Bi (I, to Bi II, 298 K) | experimental | transition pressure 2.55 GPa
KNO3 | experimental | transition pressure 0.3579 GPa
ZnO (P63mc, wurtzite, to rocksalt structure) | experimental | transition pressure 9 GPa
Bi (I, to Bi II, 298 K) | experimental | transition pressure 2.5368 GPa
Zr (ω, to bcc, 298 K) | experimental | transition pressure 30 GPa
S (S-III, to β-Po type) | experimental | transition pressure 162 GPa
Si (Si V, simple hexagonal, to Si VI, approximate) | experimental | transition pressure 37 GPa
SiO2 (P41212, low-cristobalite, to monoclinic phase, approximate) | experimental | transition pressure 1.5 GPa
Cs (Fm-3m, cF4, Cu type (fcc), to oC84, 298 K) | experimental | transition pressure 4.2 GPa
Ni24.75Co24.75Fe24.75Cr24.75Pd1 (Fm-3m, fcc, to hcp, onset on compression, sluggish) | experimental | transition pressure 26 GPa
GaN (P63mc, wurtzite, to rock-salt (NaCl), on loading) | experimental | transition pressure 37 GPa
Ca (to Ca-IV, 300 K) | experimental | transition pressure 124 GPa
NaClO4 (II, to III, 293 K) | experimental | transition pressure 2.85 GPa
CaCO3 (CaCO3-III, to CaCO3-VI, read from fitted phase boundary, 750 K) | experimental | transition pressure 10.8 GPa
HgTe (Cmcm, orthorhombic Cmcm, to disordered bcc structure, onset on compression) | experimental | transition pressure 28 GPa
SiO2 (P42/mnm, stishovite, approximate, pseudo-proper ferroelastic transition) | experimental | transition pressure 55 GPa
Sn (I, to Sn II, 298 K) | experimental | transition pressure 9.4 GPa
Ba (polymorphic transition used for pressure calibration) | experimental | transition pressure 5.53 GPa
Gd (cF4 (Cu type), to hR8 (Pr type), 298 K) | experimental | transition pressure 33 GPa
UN (Fm-3m, rocksalt, to hexagonal structure) | experimental | transition pressure 34 GPa
Sn (I41/amd, tI4 (beta-Sn), to tI2 (Pa type), 298 K) | experimental | transition pressure 9.4 GPa
LaFeO3 (Imma, Ibmm, first-order, high-spin to low-spin Fe3+) | experimental | transition pressure 38 GPa
Cs (Im-3m, bcc, to fcc, approximate) | experimental | transition pressure 2.3 GPa
Se (beta-Po type, to bcc) | experimental | transition pressure 140 GPa
Cd0.2Hg0.8Te (HgS type (B9), to B1 (NaCl type), 298 K) | experimental | transition pressure 6.8 GPa
CaCO3 (R-3c, calcite (CaCO3-I), to CaCO3-II, 298 K) | experimental | transition pressure 1.7 GPa
CoSb3 (Im-3, skutterudite, onset of irreversible isosymmetric self-insertion of pnicogen into voids) | experimental | transition pressure 28 GPa
NiF2 (P42/mnm, rutile) | experimental | transition pressure 1.83 GPa
ZnTe (powder, high-pressure phase I, to high-pressure phase II, on compression, quasihydrostatic, midpoint of resistance drop, 298 K) | experimental | transition pressure 12 GPa
RuO2 (P42/mnm, rutile, to CaCl2 type) | experimental | transition pressure 11.8 GPa
NaNbO3 (to paraelectric orthorhombic Pbnm, approximate, 298 K) | experimental | transition pressure 8 GPa
KHSO4 (II, to IV, 433.2 K) | experimental | transition pressure 0.229 GPa